Measured properties

BaMnF4 (orthorhombic) was studied experimentally, and its unit cell equals c = 5.984 Å.
BaCo2(AsO4)2 (R-3, 4.2 K) was studied experimentally, and its unit cell equals a = 5 Å, c = 23.25 Å.
As measured, N2 (P213, CO type) is found to have a unit cell of a = 5.66 Å.
Yb5Sn3S12 (orthorhombic) was studied experimentally, and its unit cell equals b = 11.45 Å, c = 20.2 Å.
Zn(OH)2 (β) was studied experimentally, and its unit cell equals a = 13.17 Å, b = 6.42 Å, c = 24.1 Å.
As measured, MnAl6 (orthorhombic) is found to have a unit cell of a = 7.551 Å, b = 6.499 Å, c = 8.872 Å.
As measured, GdFeO3 (orthorhombic perovskite) is found to have a unit cell of a = 5.349 Å, b = 5.609 Å, c = 7.669 Å.
Fe2TiO4 (Fd-3m, ulvöspinel, inverse spinel) was studied experimentally, and its unit cell equals a = 8.533 Å.
As measured, NiO (Fm-3m, NaCl type (B1)) is found to have a unit cell of a = 4.173 Å.
As measured, Tl3PdCl5 (orthorhombic) is found to have a unit cell of a = 7.475 Å, b = 16.24 Å, c = 16.666 Å.
Rb4GeP4Se12 (orthorhombic) was studied experimentally, and its unit cell equals a = 14.188 Å, b = 7.357 Å, c = 24.291 Å.
V5Ge3 (T1 type) was studied experimentally, and its unit cell equals a = 9.55 Å, c = 4.83 Å.